Reported measurements

Experiments find that Ti (β, for Ti) has an activation energy of diffusion of 146 kJ/mol.